Researchers measured Br (solid) and found that its bulk modulus is 14.3 GPa.